Laboratory data

compound & method & piezoelectric coefficient d31 [pC/N] \\
\hline
AlN & experiment & -2.8 \\
Pb(Mg0.3333Nb0.6667)0.72Ti0.28O3 ([001]-poled, multidomain, effective 4mm symmetry, 298 K) & experiment & -569 \\
PbTiO3 & experiment & -28 \\